Reported measurements

compound & method & refractive index \\
\hline
Ca2Mg5Si8O22(OH)2 (at 589 nm, tremolite, middle principal value) & experiment & 1.61 \\
C (Fd-3m, at 226.5 nm, diamond, Type IIa) & experiment & 2.7151 \\
Fe2SiO4 (at 589 nm, olivine, least principal value) & experiment & 1.835 \\
BaF2 (at 404.6 nm, 328 K) & experiment & 1.4835 \\
(NH4)2Fe(SO4)2(H2O)6 (at 589 nm) & experiment & 1.49 \\
Ni (film, at 560 nm, approximate) & experiment & 1.8 \\
ZnFe4(SO4)6(OH)2(H2O)18 (at 589 nm, zincocopiapite, single value) & experiment & 1.554 \\
SiO2 (at 589 nm, α-tridymite, greatest principal value) & experiment & 1.474 \\
GaP (infrared, 300 K) & experiment & 3.02 \\
CaSiO3 (at 589 nm, wollastonite, single value for anisotropic crystal) & experiment & 1.63 \\
Ca6Al2(SO4)3(OH)12(H2O)26 (at 589 nm, ettringite, natural mineral, along c) & experiment & 1.4618 \\
Na0.4Ca0.6Al1.6Si2.4O8 (at 589 nm, plagioclase (labradorite), least principal value) & experiment & 1.56 \\
K2Mg(SO4)2(H2O)6 (at 589 nm, greatest principal value) & experiment & 1.4768 \\
TeO2 & experiment & 2.37 \\
Ca3Ga2(GeO4)3 (at 589 nm) & experiment & 1.846 \\
K2Sr(SO4)2 (R-3m, at 589 nm, kalistrontite, along c) & experiment & 1.549 \\